When Ni (from measured expansion, compressibility, heat capacity, 298 K) is measured, the Grüneisen parameter is 1.88.

Researchers measured NaCl (283 K) and found that its Grüneisen parameter is 1.57.

When Ta (from measured expansion, compressibility, heat capacity, 298 K) is measured, the Grüneisen parameter is 1.75.

Researchers measured TiO2 (rutile, 293 K) and found that its Grüneisen parameter is 1.65.

When Se (83 to 293 K) is measured, the Grüneisen parameter is 1.

When BaF2 is measured, the Grüneisen parameter is 1.8.

When Al (at normal volume (V/V0 = 1)) is measured, the Grüneisen parameter is 2.13.

Researchers measured Cs (from thermal expansion data, 298 K) and found that its Grüneisen parameter is 1.29.